Experimental results

Measurements on Al2O3 (ceramic, commercial 99.5% alumina, density 3.90 g/cm3) yield a Young's modulus of 383 GPa.
By experiment, one obtains for Al2O3 (ceramic, 99.9% pure, MgO-doped, under 0.1% porosity) a Young's modulus of 380 GPa.
By experiment, one obtains for Bi6Cu2Se3.4Cl0.6O6 (polycrystal) a Young's modulus of 53.3 GPa.
By experiment, one obtains for W (1273 K) a Young's modulus of 325 GPa.
Measurements on Cu (polycrystal, electrodeposited, fluoborate bath, fibrous) yield a Young's modulus of 83.36 GPa.
Measurements on VN (Fm-3m, NaCl type) yield a Young's modulus of 357 GPa.
By experiment, one obtains for W (polycrystal, annealed, commercial purity) a Young's modulus of 411 GPa.
By experiment, one obtains for Be (metal wire) a Young's modulus of 300 GPa.
Measurements on Si3N4 (ceramic, hot pressed with sintering additives, 0.1% open porosity) yield a Young's modulus of 290 GPa.
By experiment, one obtains for TiB2 (P6/mmm, polycrystal, AlB2 type, approximate value, 298 K) a Young's modulus of 560 GPa.
Measurements on TaBe12 (polycrystal, pressed, 96.0% dense, 1793 K) yield a Young's modulus of 61.1 GPa.
Measurements on Ni0.51Ti0.49 (polycrystal, austenite, uniaxial loading, strain up to 0.001, 310 K) yield a Young's modulus of 62.3 GPa.